Experimental results

[measured] Cu0.7Zn0.3 (70Cu:30Zn brass): transverse speed of sound = 2110 m/s
[measured] NaCN (Fm-3m, cubic, NaCl type (NaCN I), slow transverse mode, along [110], 473 K): transverse speed of sound = 1073 m/s